Laboratory data

Task: give the experimental result for MgO (ceramic).
Answer: thermal conductivity 39.8 W/(m K)

Task: give the experimental result for TaSi2 (ceramic, pressed and sintered, 298 K).
Answer: thermal conductivity 12 W/(m K)

Q: What thermal conductivity has been measured for Ca2FeAl2Si3O12(OH) (polycrystal, epidote, 298 K)?
A: 2.82 W/(m K).

Q: What thermal conductivity has been measured for Tb (in the basal plane, 150 K)?
A: 11 W/(m K).

Q: What thermal conductivity has been measured for MgO (ceramic, rough guide value, 1973 K)?
A: 9.2 W/(m K).

Q: What thermal conductivity has been measured for CaMg(CO3)2 (polycrystal, dolomite, 298 K)?
A: 5.5 W/(m K).

Q: What thermal conductivity has been measured for MgAl2O4 (Fd-3m, spinel, approximate, 1473 K)?
A: 5.4 W/(m K).

Q: What thermal conductivity has been measured for Ni0.78Cr0.22 (approximate value, 373 K)?
A: 14 W/(m K).

Q: What thermal conductivity has been measured for HgCl2 (polycrystal, pressed at 8000 atm, 83 K)?
A: 1.7 W/(m K).

Task: give the experimental result for ZnO (hexagonal, 500 K).
Answer: thermal conductivity 15 W/(m K)

Task: give the experimental result for InSb (undoped, 298 K).
Answer: thermal conductivity 15 W/(m K)

Task: give the experimental result for Al2O3 (α, along c, 1000 K).
Answer: thermal conductivity 10.5 W/(m K)